Laboratory data

SrF2 by measurement -> heat of fusion 7.09 kcal/mol
SF6 (triple point) by measurement -> heat of fusion 1.2 kcal/mol